Values from experiment

Na0.55WO3 (perovskite) | experimental | density 7.2 g/cm³
Ac (Fm-3m, fcc, 293 K) | experimental | density 10 g/cm³
Cd (initial density of shock-test sample) | experimental | density 8.6 g/cm³
KY(WO4)2 (C2/c) | experimental | density 6.5 g/cm³
Se (293 K) | experimental | density 4.8 g/cm³
CrF3(H2O)4 | experimental | density 2.3 g/cm³
MgSiO3 (clinoenstatite, typical value for natural mineral) | experimental | density 3.2 g/cm³
PuOI (tetragonal, 293 K) | experimental | density 8.5 g/cm³